composition, source, bulk modulus [GPa]
CoFe2O4, experimental, 185.7
"La2CuO4 (powder, orthorhombic distorted K2NiF4 type)", experimental, 150